| composition | bond length [Å], measured |
|---|---|
| Pr2O3 (for Pr-O) | 2.38 |